Reported measurements

compound & method & unit cell \\
\hline
VC0.47 (P63/mmc, β-V2C, hexagonal L3' type) & experiment & a = 2.885 Å, c = 4.57 Å \\
Fe1.5Cr0.2 (Pm-3m, chromferide) & experiment & a = 2.859 Å \\
PbTaS3 (tetragonal) & experiment & a = 4.07 Å, c = 11.97 Å \\
KLi2BO3 & experiment & a = 7.971 Å, b = 6.432 Å, c = 6.457 Å \\